Experimental results

Pr0.6Nd0.4Al2 was studied experimentally, and its unit cell equals a = 8.01 Å.
La4InSbSe9 (tetragonal) was studied experimentally, and its unit cell equals a = 10.65 Å, c = 29.479 Å.
As measured, TlSbO3 (P6322, 2Hb) is found to have a unit cell of a = 5.31 Å, c = 14.25 Å.
La0.8Ca0.2Cr0.9Co0.1O3 (powder, orthorhombic perovskite) was studied experimentally, and its unit cell equals a = 5.517 Å, b = 7.792 Å, c = 5.551 Å.
As measured, FeNb2O6 (columbite) is found to have a unit cell of a = 14.238 Å, b = 5.73 Å, c = 5.082 Å.
As measured, PtMnSb (F-43m, C1_b half-Heusler, 298 K) is found to have a unit cell of a = 6.201 Å.
SiS2 was studied experimentally, and its unit cell equals a = 5.611 Å, b = 5.541 Å, c = 9.569 Å.
As measured, Pd8As3 (P-3, stillwaterite) is found to have a unit cell of a = 7.426 Å, c = 10.316 Å.
Na2UF6 (β1-Na2ThF6 type) was studied experimentally, and its unit cell equals a = 5.95 Å, c = 3.74 Å.
As measured, LaFe12B6 (R-3m, SrNi12B6 type, 298 K) is found to have a unit cell of a = 9.631 Å.
As measured, NH4NO3 (nitrammite) is found to have a unit cell of a = 5.757 Å, b = 5.451 Å, c = 4.935 Å.
As measured, Li32.5W4Nb26O77 (powder, monoclinic cell) is found to have a unit cell of a = 29.73 Å, b = 3.821 Å, c = 26.1 Å.
As measured, Al4(PO4)3(OH)3(H2O)9 (vantasselite, orthorhombic) is found to have a unit cell of a = 10.528 Å, b = 16.541 Å, c = 20.373 Å.
MnO2 (P42/mnm, rutile (β), 298 K) was studied experimentally, and its unit cell equals c = 2.874 Å.
As measured, YBaCuFeO5 (P4mm) is found to have a unit cell of a = 3.867 Å, c = 7.656 Å.
As measured, TiCu (polycrystal, δ, tetragonal) is found to have a unit cell of a = 4.47 Å, c = 2.92 Å.
Ga3K (I-4m2, Ga3Rb type) was studied experimentally, and its unit cell equals a = 6.278 Å.
As measured, SrMo0.5Ni0.5O3 (tetragonal perovskite, cell of 4 formula units) is found to have a unit cell of a = 5.56 Å, c = 7.886 Å.
PaO (fcc) was studied experimentally, and its unit cell equals a = 4.961 Å.
Am2O3 (β, cubic) was studied experimentally, and its unit cell equals a = 11.03 Å.
Nb2O5 (TT (monoclinic), 298 K) was studied experimentally, and its unit cell equals a = 7.23 Å, b = 15.7 Å, c = 7.18 Å.
As measured, Ir is found to have a unit cell of a = 3.84 Å.
As measured, Al3Er (Pm-3m, ordered Cu3Au type) is found to have a unit cell of a = 4.214 Å.
Pb2SO5 (lanarkite) was studied experimentally, and its unit cell equals c = 7.079 Å.